According to lab measurements, La2(MoO4)3 (tetragonal, 289 K) has a density of 4.77 g/cm³.